Experimental results

## CdTe (direct)
Lab-measured results
band gap: 1.61 eV

## KF
Lab-measured results
band gap: 11.0 eV

## CuIn(Se0.23S0.77)2 (film)
Lab-measured results
band gap: 1.43 eV

## Ne (solid)
Lab-measured results
band gap: 21.58 eV

## PbSe (NaCl type, direct, at L)
Lab-measured results
band gap: 0.16 eV

## MnO (manganosite)
Lab-measured results
band gap: 3.6 eV

## GaSb (bulk, 77 K)
Lab-measured results
band gap: 0.81 eV

## CdS (298 K)
Lab-measured results
band gap: 2.54 eV

## InP (direct, reflectivity structure at zone centre, reflectivity)
Lab-measured results
band gap: 1.42 eV

## CdS (film, predominantly hexagonal, chemical bath deposited, as grown, Cd-rich with hydroxide, fine-grained, electrolyte electroabsorption)
Lab-measured results
band gap: 2.41 eV

## Cs10(H2O)18Mn4S(SnS4)4 (triclinic)
Lab-measured results
band gap: 2.73 eV

## ZrS2 (C6, indirect)
Lab-measured results
band gap: 1.68 eV

## Cd0.9Zn0.1Te (298 K)
Lab-measured results
band gap: 1.57 eV

## PdPAs
Lab-measured results
band gap: 0.45 eV

## SrTiO3 (perovskite)
Lab-measured results
band gap: 3.26 eV

## BP (F-43m, sphalerite, indirect, to X; spin-orbit splitting removed)
Lab-measured results
band gap: 2.0 eV

## InAs (F-43m, ZnS type)
Lab-measured results
band gap: 0.32 eV

## Sm2Ti2O7
Lab-measured results
band gap: 3.5 eV

## K2Ag2SnSe4 (monoclinic)
Lab-measured results
band gap: 1.8 eV

## CuGaSe2 (chalcopyrite)
Lab-measured results
band gap: 1.7 eV

## CaS (Fm-3m, rock salt, indirect)
Lab-measured results
band gap: 4.4 eV

## AlN (P63mc, wurtzite, 300 K)
Lab-measured results
band gap: 6.16 eV

## CsCdAuS2
Lab-measured results
band gap: 3.0 eV

## CrSi2 (film, hexagonal, resistivity vs temperature)
Lab-measured results
band gap: 0.35 eV